When NaPO3 (at 589 nm, β, greatest principal value) is measured, the refractive index is 1.529.
Researchers measured Rb2Mn(SO4)2(H2O)6 (at 670.8 nm, middle principal value, 298 K) and found that its refractive index is 1.4781.